Experiments find that C (graphite, 298 K) has a standard entropy of 1.37 cal/(mol K).